Table 9. Band gap of some solids
Material	$E_g$ (eV)
CuGe2P3	0.9
LaNi4Cu	0
CuIn2Se3.5	1.22
Cu2Ga4Te7	1.04